Measured properties

formula & method & Poisson's ratio \\
\hline
Au (-S12/S11, from single-crystal elastic constants, along [100], 298 K) & experiment & 0.46 \\
Al2O3 (ceramic) & experiment & 0.232 \\
Sm0.91Y0.09S (Fm-3m, NaCl type, along [100]) & experiment & 0.038 \\
Th (quasi-isotropic, 298 K) & experiment & 0.2983 \\
CaCO3 (R-3c, calcite, Hill average of single-crystal stiffnesses, 298 K) & experiment & 0.314 \\
Fe (bcc) & experiment & 0.291 \\
Ho (P63/mmc, hcp) & experiment & 0.237 \\
Al2O3 (α) & experiment & 0.25 \\
CaMoO4 (tetragonal, Hill average of single-crystal constants, adiabatic, 298 K) & experiment & 0.286 \\
Al2O3 (ceramic, spark plasma sintered, about 99% dense) & experiment & 0.234 \\
Ho (P63/mmc, hcp) & experiment & 0.255 \\
SiC (ceramic, α (4H reflection used), hot isostatically pressed, ground lengthwise, from 4H (2 0 10) reflection) & experiment & 0.1488 \\